Experimental results

PbZr0.53Ti0.47O3 (film, perovskite, 0.5 um sol-gel film annealed at 600 C, 298 K) by measurement -> static permittivity 425
ZnO (hexagonal, in the basal plane) by measurement -> static permittivity 9.3
Ba2NaNb5O15 (orthorhombic, along c, 303 K) by measurement -> static permittivity 51
SiO2 (amorphous, fused quartz, at 3 GHz, 298 K) by measurement -> static permittivity 3.78
ZnO (P63mc, wurtzite, constant strain, along a) by measurement -> static permittivity 8.33
SiO2 (quartz, at 390 GHz) by measurement -> static permittivity 4.43
Ca5NbTaTiO12 (ceramic, at microwave frequency) by measurement -> static permittivity 43
C (diamond, at about 140 GHz) by measurement -> static permittivity 5.6644
Ba0.65Sr0.35TiO3 (film, 100 nm thick film, Pt electrodes) by measurement -> static permittivity 400
Ba0.95Ca0.05Ti0.92Sn0.08O3 (ceramic, O-T phase boundary, 298 K) by measurement -> static permittivity 4800
Lu2O3 (film, cubic, thin film) by measurement -> static permittivity 11
MgWO4 (tensor component eps11, 5 to 500 kHz, along a, 298 K) by measurement -> static permittivity 18
Pb0.16La0.56Mg0.5W0.5O3 (ceramic, A-site-deficient perovskite, at microwave frequency) by measurement -> static permittivity 29
PbZrO3 (ceramic, orthorhombic, approximate value, 298 K) by measurement -> static permittivity 80
Rb2CO3 (at 167 kHz, 292 K) by measurement -> static permittivity 6.7
Pb(Ti0.48Zr0.52)O3 (ceramic, perovskite, tetragonal, free (constant stress), poled, along perpendicular to poling) by measurement -> static permittivity 1180